[measured] Al (commercially pure): melting point = 658 °C
[measured] SbI3: melting point = 168 °C
[measured] Cr23C6 (cubic): melting point = 1550 °C
[measured] MoS2 (P63/mmc, molybdenite, C7, at 1013 hPa, sublimes from 450 C): melting point = 1750 °C
[measured] Bi2Te3 (tellurobismuthite): melting point = 584.5 °C
[measured] SrSeO4: melting point = 1580 °C
[measured] NaSn16Pb2SbTe20 (polycrystal, cubic): melting point = 820 °C
[measured] SF6 (triple point, under own vapour pressure): melting point = -50.8 °C
[measured] H3BO3: melting point = 169 °C
[measured] BaSO4: melting point = 1512 °C
[measured] YFe2O4: melting point = 1320 °C
[measured] Cu(NO3)2: melting point = 255 °C
[measured] H2SO4: melting point = 10 °C
[measured] Ge2Se3I2: melting point = 350 °C
[measured] EuCdGeSe4 (orthorhombic, congruent): melting point = 882 °C
[measured] Al3Ni (incongruent, equilibrium peritectic temperature): melting point = 854 °C
[measured] LiI: melting point = 465 °C
[measured] Ga (epsilon, metastable form): melting point = -28.6 °C
[measured] BaZr2F10 (β, approximate): melting point = 570 °C
[measured] CsBaCl3 (incongruent): melting point = 600 °C
[measured] Na2CrO4(H2O)10 (monoclinic): melting point = 19.92 °C
[measured] DyS: melting point = 1977 °C
[measured] SmBr3: melting point = 644 °C
[measured] Ce2O3: melting point = 2250 °C